Experimental results

Researchers measured ZnO (P63mc, film, wurtzite, Al-doped, on Al2O3, deposited at 300 C, 300 K) and found that its unit cell is c = 5.18 Å.